Laboratory data

- Al2O3 (ceramic, at 1 MHz, 99.5% purity, 298 K): static permittivity (measured) 10
- SmW0.5Ti1.5O6 (ceramic, at microwave frequency): static permittivity (measured) 39.4
- Al6Si2O13 (ceramic, mullite, at 1 MHz, ceramic of density 2.80 g/cm3, 298 K): static permittivity (measured) 6
- PbZr0.9Ti0.1O3 (film, RF magnetron sputtered film): static permittivity (measured) 350
- Ba2CeV3O11 (ceramic, at microwave frequency): static permittivity (measured) 13.8
- ZnO (along c): static permittivity (measured) 11
- NaNO2 (along c, 298 K): static permittivity (measured) 8
- BN (vapour-deposited, anisotropic, at 1 MHz): static permittivity (measured) 5.12